Measured properties

When La(NO3)3(H2O)6 (hexahydrate) is measured, the formation enthalpy is -3097.2 kJ/mol.
Researchers measured PbS and found that its formation enthalpy is -92 kJ/mol.
When ICl is measured, the formation enthalpy is -33.6 kJ/mol.
Researchers measured AlOOH (boehmite, 298.15 K) and found that its formation enthalpy is -993.05 kJ/mol.
Researchers measured CrF2 (monoclinic, 298 K) and found that its formation enthalpy is -775.3 kJ/mol.
When In2O3 (298 K) is measured, the formation enthalpy is -927.4 kJ/mol.
When Cs3CrO4 is measured, the formation enthalpy is -1543.1 kJ/mol.
When MoCl3 (298 K) is measured, the formation enthalpy is -387 kJ/mol.
Researchers measured Mo8O23 (298 K) and found that its formation enthalpy is -5823.8 kJ/mol.
When KAlSiO4 (kaliophilite, 298.15 K) is measured, the formation enthalpy is -2124.7 kJ/mol.
When V2O3 (298 K) is measured, the formation enthalpy is -1210 kJ/mol.
When NaNO2 (body-centered orthorhombic) is measured, the formation enthalpy is -359.4 kJ/mol.
Researchers measured CuSO4(H2O)3 (298 K) and found that its formation enthalpy is -1682 kJ/mol.
Researchers measured CuFeO2 (298 K) and found that its formation enthalpy is -512.9 kJ/mol.
When GeO2 (hexagonal, 298 K) is measured, the formation enthalpy is -558.35 kJ/mol.
When SeO2 (298 K) is measured, the formation enthalpy is -225.67 kJ/mol.
When Am(OH)3 (298.15 K) is measured, the formation enthalpy is -1343.6 kJ/mol.
Researchers measured WO3 (yellow, 298 K) and found that its formation enthalpy is -840 kJ/mol.
When FeCl2(H2O)4 is measured, the formation enthalpy is -1549 kJ/mol.
When MgC2 (tetragonal, 298 K) is measured, the formation enthalpy is 75 kJ/mol.
Researchers measured TaF5 (298 K) and found that its formation enthalpy is -1905 kJ/mol.
Researchers measured UAl3 (cubic, 298 K) and found that its formation enthalpy is -114.2 kJ/mol.
When Ga2O3 (298 K) is measured, the formation enthalpy is -1080 kJ/mol.
Researchers measured CaSO4(H2O)2 (298.15 K) and found that its formation enthalpy is -2021.1 kJ/mol.
When BeO (298 K) is measured, the formation enthalpy is -608 kJ/mol.
Researchers measured InAs (F-43m, sphalerite) and found that its formation enthalpy is -61.9 kJ/mol.
When EuS (cubic, 298 K) is measured, the formation enthalpy is -451.9 kJ/mol.
When Tl2O (298 K) is measured, the formation enthalpy is -179 kJ/mol.
Researchers measured Co(NH3)6Cl2 (cubic) and found that its formation enthalpy is -999 kJ/mol.
Researchers measured Rh(OH)3 (298 K) and found that its formation enthalpy is -469 kJ/mol.
Researchers measured Ni(OH)3 (298 K) and found that its formation enthalpy is -678.8 kJ/mol.
Researchers measured SiO2 (β-quartz, β denotes the low-temperature quartz form here, 298 K) and found that its formation enthalpy is -911.1 kJ/mol.